W ((321) face, single W adatom binding energy, derived from desorption field, for W) was studied experimentally, and its heat of adsorption equals 720 kJ/mol.
W ((111) face, desorption energy from fit to surface lifetime, for Xe, 300 K) was studied experimentally, and its heat of adsorption equals 40 kJ/mol.
C (graphite, for Kr) was studied experimentally, and its heat of adsorption equals 11.7 kJ/mol.
Ni (initial heat of chemisorption, for O2) was studied experimentally, and its heat of adsorption equals 447.4 kJ/mol.
As measured, Mn (for CO, 298 K) is found to have a heat of adsorption of 334.7 kJ/mol.
Zr (film, initial heat, polycrystalline evaporated film, for CO) was studied experimentally, and its heat of adsorption equals 632 kJ/mol.
As measured, SiO2 (quartz chromatography column surface, for OsO4) is found to have a heat of adsorption of 38 kJ/mol.
Mo (polycrystal, zero coverage limit, for CO, 298 K) was studied experimentally, and its heat of adsorption equals 310 kJ/mol.
As measured, TiO2 ((110) face, isosteric heat, for CO2, 300 K) is found to have a heat of adsorption of 63 kJ/mol.
Ni ((100) face, initial heat, given as desorption activation energy, for O2) was studied experimentally, and its heat of adsorption equals 520 kJ/mol.
As measured, Pd ((110) face, initial heat, low coverage, for H2) is found to have a heat of adsorption of 102 kJ/mol.
Co (film, initial heat, for O2, 300 K) was studied experimentally, and its heat of adsorption equals 420 kJ/mol.